Reported measurements

CeSmPbSi2S8 (trigonal, calculated from X-ray cell) | experimental | density 4.403 g/cm³